Table 8. Band gap of some solids
Material	E_g (eV)
IrNb	0
SbNbO4	3.1